Measurements on Nd (special sites) yield a Néel temperature of 19 K. Measurements on RbMnF3 yield a Néel temperature of 83.05 K. By experiment, one obtains for La0.6Sr0.4FeO3 (film, 100 nm epitaxial film on SrTiO3 (001)) a Néel temperature of 250 K. By experiment, one obtains for ZnFe2O4 a Néel temperature of 10.6 K. By experiment, one obtains for Ba2YRuO6 (double perovskite) a Néel temperature of 37 K. Measurements on USb0.9Te0.1 (Fm-3m, NaCl type) yield a Néel temperature of 205 K. Measurements on YBa1.5K0.5(Cu0.95Fe0.05)3O6.5 (tetragonal, Cu(2) site, Fe probe) yield a Néel temperature of 450 K. Measurements on KCoF3 yield a Néel temperature of 113 K. Measurements on Ni3B7O13I (cubic boracite) yield a Néel temperature of 120 K. By experiment, one obtains for CuCl2(H2O)2 (orthorhombic) a Néel temperature of 4.3 K. Measurements on ErCrO3 yield a Néel temperature of 133.2 K. By experiment, one obtains for MnO2 (P42/mnm, rutile, powder and single crystals) a Néel temperature of 94 K. By experiment, one obtains for ErCo2B2C (I4/mmm, LuNi2B2C type, approximate) a Néel temperature of 4 K. Measurements on Nd2Ir2O7 (Fd-3m, pyrochlore, with metal-insulator transition) yield a Néel temperature of 36 K. Measurements on Pb(Fe0.5Ta0.5)O3 yield a Néel temperature of 180 K. Measurements on CaIrO3 (Cmcm, polycrystal, post-perovskite) yield a Néel temperature of 115 K.